Values from experiment

- AlPO4(H2O)2 (metavariscite, monoclinic, axis setting with a shortest): unit cell (experimental) c = 8.454 Å
- MnMg6O8 (cubic, defect NaCl structure with ordered vacancies): unit cell (experimental) a = 8.38 Å
- SrCd (cubic): unit cell (experimental) a = 4.003 Å
- Ni3Cl2.1(OH)3.9(H2O)4 (powder): unit cell (experimental) a = 14.957 Å, b = 3.141 Å, c = 10.482 Å
- SnSe (orthorhombic): unit cell (experimental) a = 11.57 Å, b = 4.19 Å, c = 4.46 Å
- Na2B4O5(OH)4(H2O)3 (R32, tincalconite): unit cell (experimental) a = 11.12 Å, c = 21.2 Å
- Na2HPO4(H2O)12 (I2/c setting): unit cell (experimental) a = 14.178 Å, b = 9.021 Å, c = 12.771 Å
- MnBe2 (P63/mmc, MgZn2 type (C14)): unit cell (experimental) a = 4.23 Å, c = 6.91 Å
- MnTe (P63/mmc, α, NiAs type, 298 K): unit cell (experimental) a = 4.147 Å, c = 6.71 Å
- MnP4O11: unit cell (experimental) a = 8.608 Å, b = 8.597 Å, c = 12.464 Å
- Cd10(PO4)6(OH)2 (P63, apatite, superstructure cell): unit cell (experimental) a = 16.199 Å, c = 6.648 Å
- K2SeO4 (β-K2SO4 type): unit cell (experimental) a = 7.661 Å, b = 6.003 Å, c = 10.466 Å